Laboratory data

Experiment gives WTe2 (monolayer, 1T', quantum spin Hall monolayer on bilayer graphene/6H-SiC, ARPES) a band gap of 0.1 eV.

Experiments find that CrSi2 (approximate value) has a band gap of 0.3 eV.

Experiments find that B (300 K) has a band gap of 1.4 eV.

Experiments find that In4Te3 (In4Se3 type, orthorhombic, direct) has a band gap of 0.5 eV.

Experiment gives GaSb (direct, 298 K) a band gap of 0.7 eV.

Experiments find that GaAs0.55P0.45 (at direct-indirect crossover composition) has a band gap of 2.0 eV.

Experiments find that Ga0.5In0.5P (direct, lattice matched to GaAs) has a band gap of 1.9 eV.

Experiment gives CdSe (300 K) a band gap of 1.7 eV.

Experiments find that InP (300 K) has a band gap of 1.3 eV.

Experiment gives Mg2Sn (from conductivity slope or optical absorption edge, not stated which, 298 K) a band gap of 0.3 eV.

Experiments find that GaAs (300 K) has a band gap of 1.4 eV.

Experiment gives K10Zn4Ge4S17 (cubic) a band gap of 3.2 eV.

Experiment gives Ga0.5In0.5P (film, MOCVD solar cell layer) a band gap of 1.9 eV.

Experiment gives ZnSiP2 (I-42d, chalcopyrite) a band gap of 2.2 eV.

Experiment gives CuGaSe2 (film, chalcopyrite, solar cell absorber layer) a band gap of 1.7 eV.

Experiments find that SiC (P63mc, 8H, indirect, exciton gap) has a band gap of 2.9 eV.

Experiment gives YBa2Cu3O6.1 (thermal gap from intrinsic conduction above 500 C, approximate oxygen content, high-temperature conductivity slope) a band gap of 1.2 eV.

Experiments find that In0.72Ga0.28As0.61P0.39 (on InP) has a band gap of 1.0 eV.

Experiments find that ZnS (P63mc, wurtzite, direct, approximate) has a band gap of 3.8 eV.

Experiments find that MoSe2 (n-type) has a band gap of 1.1 eV.

Experiments find that Sb2S3 has a band gap of 1.7 eV.

Experiments find that AgBiTe2 (Fm-3m, rocksalt (B1)) has a band gap of 0.3 eV.

Experiments find that Al0.48In0.52As has a band gap of 1.5 eV.

Experiment gives CuI (298 K) a band gap of 3.0 eV.

Experiment gives Ru2Si3 (P-4c2, tetragonal (high-temperature), high-temperature phase, from resistivity, resistivity vs temperature) a band gap of 0.4 eV.

Experiments find that CdSe (extrapolated to 0 K, Varshni fit, 0 K) has a band gap of 1.8 eV.

Experiments find that GaP (indirect, 0 K) has a band gap of 2.4 eV.

Experiment gives RbCaF3 a band gap of 10.9 eV.

Experiments find that Fe2O3 (bulk) has a band gap of 2.2 eV.

Experiment gives Cu2ZnSnSe4 (kesterite, direct, at zone centre, photoluminescence) a band gap of 0.9 eV.

Experiments find that InAs (zincblende, direct, 298 K) has a band gap of 0.4 eV.

Experiments find that Te (direct, 300 K) has a band gap of 0.3 eV.